Values from experiment

Task: give the experimental result for Fe2Zr (Fd-3m, C15, relative to alpha-Fe, for Fe, 4.2 K).
Answer: isomer shift -0.057 mm/s

Task: give the experimental result for Eu0.05WO3 (relative to EuF3, for Eu, 80 K).
Answer: isomer shift -0.05 mm/s

Q: What isomer shift has been measured for NaSn2F5 (against alpha-Sn, for Sn, 80 K)?
A: 1.27 mm/s.

Task: give the experimental result for (Ca0.98Na0.03)(Mg0.68Al0.16Fe0.10Ti0.04)(Si1.77Al0.23)O6 (C2/c, powder, diopside, Fe3+, against alpha-Fe, for Fe, 295 K).
Answer: isomer shift 0.35 mm/s

Task: give the experimental result for Eu3O4 (Eu2+ site, relative to Eu2O3, for Eu, 298 K).
Answer: isomer shift -12.6 mm/s

Task: give the experimental result for Ni (dilute Au impurity in host (197Pt-doped), relative to Au metal, for Au, 4.2 K).
Answer: isomer shift 5.4 mm/s

Q: What isomer shift has been measured for Gd2Zr2O7 (P type, relative to 155Eu/154SmPd3 source at 12 K, for Gd, 12 K)?
A: 0.55 mm/s.

Task: give the experimental result for Cr (against 310 stainless steel; dilute Fe solute in host, for Fe, 298 K).
Answer: isomer shift -0.05 mm/s

Q: What isomer shift has been measured for EuCl2 (relative to EuF3, for Eu, 300 K)?
A: -13 mm/s.

Task: give the experimental result for GdAl3 (155Gd, against GdF3, for Gd).
Answer: isomer shift -0.159 mm/s

Task: give the experimental result for K2Ru(CN)5(NO)(H2O)2 (relative to Ru metal, for Ru, 4.2 K).
Answer: isomer shift -0.08 mm/s

Task: give the experimental result for FeTiO3 (R-3, ilmenite, against metallic iron at room temperature; ilmenite in lunar rock, for Fe, 295 K).
Answer: isomer shift 1.07 mm/s